By experiment, one obtains for W (polycrystal, average modulus, 298 K) a Young's modulus of 414 GPa.

By experiment, one obtains for Dy a Young's modulus of 61 GPa.

Measurements on Ru yield a Young's modulus of 470 GPa.

Measurements on Al (polycrystal, 75 K) yield a Young's modulus of 78 GPa.

Measurements on Al (polycrystal, powder metallurgy, sintered 600 C, rolled 500 C, full density) yield a Young's modulus of 70 GPa.

Measurements on InSb (F-43m, zincblende, along [100], 300 K) yield a Young's modulus of 41 GPa.

Measurements on B4C (ceramic, hot pressed, 97% purity, 99% dense, average of seven samples) yield a Young's modulus of 447 GPa.

Measurements on Cu (polycrystal, quasistatic, commercial heat-exchanger material, 650 K) yield a Young's modulus of 94 GPa.